Values from experiment

Experiment gives YB12 (Fm-3m, cubic D2f, for B-B) a bond length of 1.77 Å.
Experiment gives NiF2 (rutile type, the four equal bonds of the octahedron, for Ni-F) a bond length of 2.021 Å.
Experiments find that BaS (for Ba-S) has a bond length of 3.19 Å.
Experiments find that MnSO4(H2O) (C2/c, monoclinic, kieserite type, Mn-O of water molecule, for Mn-O) has a bond length of 2.25 Å.
Experiments find that O2PtF6 (Ia-3, cubic, for Pt-F) has a bond length of 1.82 Å.
Experiment gives CuV2O6(H2O)2 (P2/c, shortest V-O, V-O(4), for V-O) a bond length of 1.607 Å.
Experiments find that TiO2 (Pbca, brookite, Ti-O(IIb) bond, for Ti-O, 298 K) has a bond length of 1.93 Å.
Experiments find that BiFeO3 (R3c, rhombohedral perovskite, shorter of two Fe-O bonds, for Fe-O, 298 K) has a bond length of 1.952 Å.
Experiments find that NiSb2 (two of the six metal-anion bonds, for Ni-Sb, 298 K) has a bond length of 2.56 Å.
Experiments find that Rb2Cr2O7 (mean non-bridging Cr-O bond, for Cr-O) has a bond length of 1.61 Å.
Experiment gives La2SiO5 (X1, monoclinic, average over La1 site (nine-coordinated), for La-O) a bond length of 2.628 Å.
Experiment gives Fe0.35ZrS2 (shorter of two listed Fe-S distances, for Fe-S) a bond length of 1.99 Å.
Experiment gives V4O9 (Pnma, orthorhombic, shortest V-O distance, at V(2), for V-O) a bond length of 1.559 Å.
Experiments find that Co(NH3)5(SCN)Cl2 (S-bonded thiocyanate isomer, for C-S) has a bond length of 1.64 Å.
Experiments find that Y3Al5O12 (four-coordinate Al site, for Al-O) has a bond length of 1.761 Å.
Experiments find that SnS (Pnma, α, B29, for Sn-S) has a bond length of 2.63 Å.
Experiment gives Al2CoO4 (Fd-3m, spinel, for Co-O) a bond length of 1.96 Å.
Experiments find that Nb3Ge (Pm-3n, film, A15, before irradiation, from lattice parameter, for Nb-Ge) has a bond length of 2.87 Å.
Experiments find that SiO2 (amorphous, fused quartz, mean value, for Si-O) has a bond length of 1.62 Å.
Experiments find that I2 (Cmce, for I-I, 110 K) has a bond length of 2.715 Å.
Experiments find that Co2P2O7 (P21/c, α, to bridging oxygen of diphosphate, for P-O, 298 K) has a bond length of 1.6 Å.
Experiment gives TiS2 (CdX2 type (layered), for Ti-S) a bond length of 2.428 Å.
Experiment gives SnS (distorted rock-salt, approximate, three short bonds, for Sn-S) a bond length of 2.64 Å.
Experiments find that MnK2(SO4)2(H2O)4 (manganese-leonite, Mn(1) site, to sulfate O, for Mn-O) has a bond length of 2.109 Å.